Values from experiment

- GaAs (n-type, NH4OH:H2O2:H2O etched (residual oxide 8-10 A), contact annealed at 350 C, with Au): Schottky barrier for electrons (lab-measured) 0.76 eV
- GaAs ((001) face, Co thermally evaporated, with Co): Schottky barrier for electrons (lab-measured) 0.76 eV
- SiO2 (amorphous, typical value, with Ag): Schottky barrier for electrons (lab-measured) 4.2 eV
- Si (n-type, amorphous alloy contact, annealed 300 C 30 min, with Fe45W55): Schottky barrier for electrons (lab-measured) 0.65 eV
- SiC (P63mc, film, (0001) face, 4H, n-type, with Ta): Schottky barrier for electrons (lab-measured) 1.1 eV
- InP ((110) face, n-type, clean UHV-cleaved surface, with Pd): Schottky barrier for electrons (lab-measured) 0.41 eV
- Al0.29Ga0.71N (film, AlGaN/GaN heterostructure, as-deposited, with Ni): Schottky barrier for electrons (lab-measured) 0.74 eV
- GaAs (n-type, apparent barrier, annealed at 200 C, inhomogeneous interface, with Al): Schottky barrier for electrons (lab-measured) 0.88 eV
- GaAs (n-type, with Pt): Schottky barrier for electrons (lab-measured) 0.84 eV
- GaP (n-type, chemically etched surface, with Cu, 300 K): Schottky barrier for electrons (lab-measured) 1.2 eV
- ZnSe (n-type; average where reported values spread, with Mg, 300 K): Schottky barrier for electrons (lab-measured) 0.49 eV
- GaAs (film, 1e+16 carriers per cm³, MOCVD-grown GaAs, metal deposited in UHV, with Cu): Schottky barrier for electrons (lab-measured) 0.99 eV
- CdSe (vacuum cleaved, with Pt, 300 K): Schottky barrier for electrons (lab-measured) 0.37 eV
- GaAs (n-type, corrected for image force lowering, with Ti): Schottky barrier for electrons (lab-measured) 0.84 eV
- SiC (film, (0001) face, 6H, Si face, CVD epitaxial layer, as grown, with Au): Schottky barrier for electrons (lab-measured) 2 eV
- Si ((100) face, n-type, with Ni): Schottky barrier for electrons (lab-measured) 0.59 eV
- Si (n-type Si, with ZrSi2): Schottky barrier for electrons (lab-measured) 0.55 eV
- GaAs (n-type, NH4OH:H2O cleaned, as-deposited contact, with Ni): Schottky barrier for electrons (lab-measured) 0.77 eV
- Si (n-type, with Pd2Si): Schottky barrier for electrons (lab-measured) 0.72 eV
- SiC (P63mc, 4H, mean barrier of inhomogeneous contact, unannealed, with Ti, 173 to 373 K): Schottky barrier for electrons (lab-measured) 1.31 eV
- SiC (P63mc, 6H, n-type, C-face, with Pd): Schottky barrier for electrons (lab-measured) 1.6 eV
- GaAs (n-type, with Bi): Schottky barrier for electrons (lab-measured) 0.79 eV
- Si ((111) face, epitaxial, 7-fold type A interface, with NiSi2): Schottky barrier for electrons (lab-measured) 0.65 eV
- GaAs ((100) face, n-type, clean surface, with Al): Schottky barrier for electrons (lab-measured) 0.85 eV